{"formula": "Pb2Sr2Y0.5Ca0.5Cu3O8 (oxygen content 8+delta)", "source": "measured", "superconducting temperature [K]": 68}
{"formula": "Tl2Ba2CuO6 (Tl-2201, optimally doped, nominal oxygen content)", "source": "measured", "superconducting temperature [K]": 95}
{"formula": "Pb (rounded value at zero pressure)", "source": "measured", "superconducting temperature [K]": 7}
{"formula": "YC1.25 (I-43d, sesquicarbide, Pu2C3 type)", "source": "measured", "superconducting temperature [K]": 8}
{"formula": "Tl (zero field)", "source": "measured", "superconducting temperature [K]": 2.392}
{"formula": "Ga (β)", "source": "measured", "superconducting temperature [K]": 6.5}
{"formula": "Tl0.5Pb0.5Sr2CuO5 (P4/mmm, maximum value)", "source": "measured", "superconducting temperature [K]": 40}
{"formula": "Na0.3WO3 (tetragonal)", "source": "measured", "superconducting temperature [K]": 0.5}
{"formula": "Si0.233V0.751O0.016 (Pm-3n, A15)", "source": "measured", "superconducting temperature [K]": 15.94}
{"formula": "Bi (film, approximate, superconducting thin film state)", "source": "measured", "superconducting temperature [K]": 7}
{"formula": "N0.91Nb0.99Ta0.01 (Fm-3m, B1)", "source": "measured", "superconducting temperature [K]": 15.62}
{"formula": "Mo0.222Re0.222Ru0.222Pd0.167Pt0.167 (P63/mmc, hcp)", "source": "measured", "superconducting temperature [K]": 1.64}
{"formula": "Bi2Sr2CaCu2O8.180 (film, 3e+21 carriers per cm³, overdoped; oxygen content inferred from Tc)", "source": "measured", "superconducting temperature [K]": 86}
{"formula": "YBa2Cu4O8 (Y-124, optimum value)", "source": "measured", "superconducting temperature [K]": 80}
{"formula": "In0.50Tl0.50 (Fm-3m, fcc)", "source": "measured", "superconducting temperature [K]": 2.52}
{"formula": "U0.85Nb0.15 (polycrystal, γo-U (tetragonally distorted cubic), splat-cooled)", "source": "measured", "superconducting temperature [K]": 1.9}
{"formula": "C (Fd-3m, film, diamond, heavily boron-doped, onset, approximate, CVD-grown)", "source": "measured", "superconducting temperature [K]": 7}
{"formula": "La1.85Sr0.15CuO4 (approximate value)", "source": "measured", "superconducting temperature [K]": 37}
{"formula": "Ti0.92Mo0.05Al0.03 (α' martensite, as-quenched, modal value of broadened transition)", "source": "measured", "superconducting temperature [K]": 2.832}
{"formula": "N0.988Nb (Fm-3m, B1)", "source": "measured", "superconducting temperature [K]": 17.3}
{"formula": "Tl2Ba2Ca2Cu3O10 (ceramic, 2223, tetragonal, diamagnetic onset; annealed 250 h at 750 C in sealed evacuated quartz; nominal Tl1.7Ba2Ca2.3Cu3Oz)", "source": "measured", "superconducting temperature [K]": 130}
{"formula": "LuBaSrCu3O7 (film, zero-resistance Tc, c-axis oriented film on (100) SrTiO3)", "source": "measured", "superconducting temperature [K]": 54}
{"formula": "Ca0.89Na0.11FFeAs (P4/nmm, ZrCuSiAs type, from resistivity and magnetization)", "source": "measured", "superconducting temperature [K]": 34.5}
{"formula": "Gd0.2Yb0.8Ba2Cu3O7 (ceramic, orthorhombic YBa2Cu3O7-x type, oxygen content 7-x, x not stated; nominal composition)", "source": "measured", "superconducting temperature [K]": 87}
{"formula": "B4HoIr4 (P42/nmc, tP18 (B4CeCo4 type))", "source": "measured", "superconducting temperature [K]": 2}
{"formula": "TlCaBa2Cu2O7 (tetragonal, nominal oxygen content, printed as Oy)", "source": "measured", "superconducting temperature [K]": 90}
{"formula": "YBa2Cu3O6.8 (1-2-3 phase, layered perovskite-like, oxygen content approximate)", "source": "measured", "superconducting temperature [K]": 95}
{"formula": "Mo0.92Rh0.08 (bcc)", "source": "measured", "superconducting temperature [K]": 3.9}
{"formula": "PdSbTe (pyrite type)", "source": "measured", "superconducting temperature [K]": 1.2}
{"formula": "UPt3", "source": "measured", "superconducting temperature [K]": 0.48}
{"formula": "Ir5La (hP6 CaCu5 type)", "source": "measured", "superconducting temperature [K]": 2.13}
{"formula": "Sr2CuO2F2 (Fmmm, maximum Tc, fluorine content 2+δ)", "source": "measured", "superconducting temperature [K]": 46}